According to lab measurements, Al2O3 (at 58377 nm, sapphire, in the basal plane) has a refractive index of 3.2018.
According to lab measurements, ZnSe (at 620 nm) has a refractive index of 2.599.
According to lab measurements, H2O (at 580 nm, ice) has a refractive index of 1.3087.
According to lab measurements, LiNbO3 (at 1060 nm, along c) has a refractive index of 2.15.